composition	superconducting temperature (measured) [K]
PbMo6Se8 (R-3, Chevrel phase)	3.8
BaPt4Ge12 (filled skutterudite, in 2 mT field)	5